Reported measurements

Measurements on Eu2Si2O7 (RE Di E, mean over SiO4 tetrahedron, first Si site, for Si-O) yield a bond length of 1.62 Å.
Measurements on AgCl (Fm-3m, NaCl type (B1), for Ag-Cl) yield a bond length of 2.774 Å.